{"formula": "CeO1.72 (298 K)", "source": "measured", "standard entropy [cal/(mol K)]": 16.5}
{"formula": "AlCl3 (CrCl3 type, 298 K)", "source": "measured", "standard entropy [cal/(mol K)]": 26.45}
{"formula": "MgO (Fm-3m, periclase, 298 K)", "source": "measured", "standard entropy [cal/(mol K)]": 6.5}
{"formula": "B (amorphous, 298 K)", "source": "measured", "standard entropy [cal/(mol K)]": 1.585}
{"formula": "FeSe0.96 (α, 298 K)", "source": "measured", "standard entropy [cal/(mol K)]": 16.54}
{"formula": "PbO2 (298 K)", "source": "measured", "standard entropy [cal/(mol K)]": 17.16}
{"formula": "FeS (α, iron-rich pyrrhotite, 298 K)", "source": "measured", "standard entropy [cal/(mol K)]": 14.41}
{"formula": "CeO2 (fluorite, 298 K)", "source": "measured", "standard entropy [cal/(mol K)]": 14}